Laboratory data

In the laboratory, ZnS (F-43m, film, sphalerite, chemical bath deposited film) shows an optical gap of 3.5 eV.
According to lab measurements, Ge8Sb2Te6Se5 (film, crystalline state) has an optical gap of 0.7 eV.